## Pt (for Pt, 1598 to 1873 K)
Measured results
activation energy of diffusion: 285.5 kJ/mol

## Ti0.959Fe0.041 (for Fe, 1273 to 1573 K)
Measured results
activation energy of diffusion: 201 kJ/mol

## C (diamond, 4He, carbonado, lower-temperature segment, for He, 923 to 1823 K)
Measured results
activation energy of diffusion: 103 kJ/mol

## Ge (for Li)
Measured results
activation energy of diffusion: 50 kJ/mol

## Fe (polycrystal, α, paramagnetic, for Fe)
Measured results
activation energy of diffusion: 253.3 kJ/mol

## Si (amorphous, film, effective diffusion in hydrogenated amorphous Si, trap-limited, for H, 673 to 853 K)
Measured results
activation energy of diffusion: 122 kJ/mol

## V (Im-3m, bcc, for C)
Measured results
activation energy of diffusion: 114.2 kJ/mol

## Ni3Al (Pm-3m, L1_2, Al diffusivity derived from interdiffusion, for Al)
Measured results
activation energy of diffusion: 243 kJ/mol

## Ni0.892Co0.108 (for Co, 1436 to 1666 K)
Measured results
activation energy of diffusion: 263.8 kJ/mol

## Au (dilute, for Cu)
Measured results
activation energy of diffusion: 170 kJ/mol

## Pu (Fddd, γ, for Pu, 484 to 546 K)
Measured results
activation energy of diffusion: 118.4 kJ/mol

## Sn (body-centred tetragonal, for Sn, along c, 433 to 501 K)
Measured results
activation energy of diffusion: 107 kJ/mol

## Fe0.1Ni0.9 (polycrystal, for W)
Measured results
activation energy of diffusion: 299.5 kJ/mol

## Pd (Fm-3m, fcc, for H)
Measured results
activation energy of diffusion: 24 kJ/mol

## W (for H, 1373 to 2673 K)
Measured results
activation energy of diffusion: 37.7 kJ/mol

## Fe (polycrystal, for Fe, 1073 to 1373 K)
Measured results
activation energy of diffusion: 242 kJ/mol

## Fe (γ, chemical diffusion, 0-0.59 at.% Mo, for Mo, 1423 to 1533 K)
Measured results
activation energy of diffusion: 247 kJ/mol

## Ce (δ, for Ce, 992 to 1044 K)
Measured results
activation energy of diffusion: 90 kJ/mol

## CoCrFeMnNi (fcc, for Ni)
Measured results
activation energy of diffusion: 317.5 kJ/mol

## Mo (Im-3m, bcc, for O)
Measured results
activation energy of diffusion: 130 kJ/mol

## Ag (for Zn, 1058 to 1168 K)
Measured results
activation energy of diffusion: 174.6 kJ/mol

## Zr0.9946Sn0.0054 (for Zr, 1273 to 1523 K)
Measured results
activation energy of diffusion: 151 kJ/mol

## MgO (extrinsic regime, crushed single crystal, for O)
Measured results
activation energy of diffusion: 261 kJ/mol

## Ag0.75Au0.25 (for Au, 929 to 1183 K)
Measured results
activation energy of diffusion: 179 kJ/mol